compound, source, density [g/cm³]
"CaF2 (Fm-3m, fluorite, mineral specific gravity)", experimental, 3.2
"H2O (ice, approximate)", experimental, 0.9
PuH3 (hexagonal), experimental, 9.6
"Zn (given as specific gravity, 298 K)", experimental, 7.1
Mn2P, experimental, 6.3
"InAs (solid at melting point, 1215 K)", experimental, 5.5
"Mo2C (β, L'3)", experimental, 9.2
"Hf (hcp, 293 K)", experimental, 13
"KCl (approximate, 290 K)", experimental, 2
Pa, experimental, 15
NaCa2Al5Si13O36(H2O)14 (stilbite), experimental, 2.1
Cu(IO3)2 (monoclinic), experimental, 5.2
Cs (approximate), experimental, 1.9
"Au (ccp, 293 K)", experimental, 19
TiB2 (theoretical (fully dense) density), experimental, 4.5
MnTh(NO3)6(H2O)8 (P21/c), experimental, 2.5